Reported measurements

## Ir0.2Mn0.8
Measured results
Néel temperature: 690 K

## HoIn3
Measured results
Néel temperature: 11 K

## Mn (approximate value)
Measured results
Néel temperature: 100 K

## Ce3Pd20Si6 (Fm-3m, polycrystal, Cr23C6 type, presumably antiferromagnetic, sample dependent)
Measured results
Néel temperature: 0.31 K

## Cr7S8 (approximate)
Measured results
Néel temperature: 125 K

## Ba3NbFe3Si2O14 (P321, langasite, approximate)
Measured results
Néel temperature: 27 K

## RbMnCl3
Measured results
Néel temperature: 94.6 K

## HoCu2Si2
Measured results
Néel temperature: 8 K

## HoIn3 (Pm-3m, AuCu3 type)
Measured results
Néel temperature: 11 K

## Co2SiO4 (Pnma, orthorhombic)
Measured results
Néel temperature: 49 K

## Fe0.5Co0.5Si (P213, B20, helimagnetic ordering temperature, long-period helix)
Measured results
Néel temperature: 38 K

## Gd3Ni7B2
Measured results
Néel temperature: 37 K

## NdInAg2 (Fm-3m, L21 Heusler)
Measured results
Néel temperature: 2 K

## KFe3(OH)6(SO4)2 (jarosite)
Measured results
Néel temperature: 60 K

## NdPtSi (I41md, LaPtSi type)
Measured results
Néel temperature: 15 K

## Mn3PtN0.03 (approximate)
Measured results
Néel temperature: 530 K

## U2N2S (P-3m1)
Measured results
Néel temperature: 233 K

## Sr2CoWO6
Measured results
Néel temperature: 22 K

## V3O5
Measured results
Néel temperature: 75 K

## Nb2Co4O9 (corundum type)
Measured results
Néel temperature: 27 K

## TbMnO3 (onset of sinusoidal spin density wave)
Measured results
Néel temperature: 42 K

## CeSb (Fm-3m, NaCl structure)
Measured results
Néel temperature: 14.5 K

## MnS (Fm-3m, α, rock-salt)
Measured results
Néel temperature: 154 K

## Fe3(PO4)2(H2O)4 (ludlamite)
Measured results
Néel temperature: 15 K